Reported measurements

Ge (approximate value) was studied experimentally, and its microindentation hardness equals 992 kgf/mm².
AgGaSe2 (I-42d, chalcopyrite) was studied experimentally, and its microindentation hardness equals 310 kgf/mm².
WC (ceramic, 50-100 g load, hot-pressed and annealed, WO3 reduced at 1200 C, carbidized at 1800-1850 C) was studied experimentally, and its microindentation hardness equals 2700 kgf/mm².
WC (α, 50-100 g load) was studied experimentally, and its microindentation hardness equals 2200 kgf/mm².
ZrSi2 (Cmcm, C49 orthorhombic, 100 g load) was studied experimentally, and its microindentation hardness equals 1030 kgf/mm².
As measured, SnTe (polycrystal, 50 g load, annealed and quenched, extrapolated to stoichiometric composition, 298 K) is found to have a microindentation hardness of 44 kgf/mm².
As measured, Cu2Al2.7B104 (R-3m, 50 g load) is found to have a microindentation hardness of 2500 kgf/mm².
TaC (carbide phase in Co-cemented carbide) was studied experimentally, and its microindentation hardness equals 1500 kgf/mm².
NbAl3 (tetragonal) was studied experimentally, and its microindentation hardness equals 460 kgf/mm².
As measured, V3Si (Pm-3n) is found to have a microindentation hardness of 1500 kgf/mm².
Cu3Au (ordered, 20 g load, 30 s dwell, 573 K) was studied experimentally, and its microindentation hardness equals 132.9 kgf/mm².
Mg2Si (Fm-3m, fluorite, as cast, 36.9 wt% Si, 573 K) was studied experimentally, and its microindentation hardness equals 320 kgf/mm².
Mg7Zn3 (25 g load, matrix phase in as-solidified alloy, 28.0 at.% Zn) was studied experimentally, and its microindentation hardness equals 322 kgf/mm².
As measured, SnSb (stistaite, average of 103-127) is found to have a microindentation hardness of 115 kgf/mm².
YB12 was studied experimentally, and its microindentation hardness equals 2500 kgf/mm².
As measured, TbB12 (Fm-3m, UB12 type, 100 g load, 10 s loading time, 293 K) is found to have a microindentation hardness of 2600 kgf/mm².